Co4Sc5Si10
Band gap: 0 eV

NbRuSi
Band gap: 0 eV

chromium disilicide (CrSi2)
Band gap: 0.35 eV

cadmium silicon phosphide (CdSiP2)
Band gap: 2.2 eV